| compound | formation enthalpy [kcal/mol], experimental |
|---|---|
| FeBr2 (CdI2 type (I), 298 K) | -59.5 |
| Cr(OH)3 (298 K) | -242.2 |